With a gap of 2.4 eV, Pb₃P₂S₈ is a semiconductor.

Pb₇S₂Br₁₀'s gap is around 2.0 eV.

Lead carbonate (PbCO₃) is known to have a gap of 4.4 eV.

Pb₉Sb₈S₂₁ is a semiconductor. Its gap is about 1.5 eV.